Measured properties

- Mo5Si3: melting point (measured) 2460 K
- Mg: melting point (measured) 920 K